Reported measurements

When CdS (P63mc, greenockite) is measured, the density is 4.8 g/cm³. Researchers measured K3InP2 (orthorhombic) and found that its density is 2.6 g/cm³. When Mn1.5Fe0.5PO4(OH) (P21/c, triploidite, X-ray density) is measured, the density is 3.8 g/cm³. When Pt is measured, the density is 21 g/cm³.